UO2 (uraninite, 298 K) was studied experimentally, and its formation enthalpy equals -1080 kJ/mol.
Ca6Al2(SO4)3(OH)12(H2O)26 (trisulfate, 298 K) was studied experimentally, and its formation enthalpy equals -17200 kJ/mol.
CaSO4(H2O)0.5 (β, 298 K) was studied experimentally, and its formation enthalpy equals -1570 kJ/mol.
As measured, NaAlSi3O8 (high albite, 298.15 K) is found to have a formation enthalpy of -3920 kJ/mol.
K2HgBr4 was studied experimentally, and its formation enthalpy equals -964 kJ/mol.
As measured, Fe2N (orthorhombic, 298 K) is found to have a formation enthalpy of -3.8 kJ/mol.
Ag2S (α orthorhombic, 298.15 K) was studied experimentally, and its formation enthalpy equals -33 kJ/mol.
As measured, Nd2S3 (orthorhombic, 298 K) is found to have a formation enthalpy of -1130 kJ/mol.
As measured, FeCr2O4 (Fd-3m, spinel, 298 K) is found to have a formation enthalpy of -1450 kJ/mol.
CaCO3 (298 K) was studied experimentally, and its formation enthalpy equals -1210 kJ/mol.
BiOCl (P4/nmm, E0_1 type, 298 K) was studied experimentally, and its formation enthalpy equals -365 kJ/mol.
As measured, Na2B4O7(H2O)10 (borax, 298 K) is found to have a formation enthalpy of -6260 kJ/mol.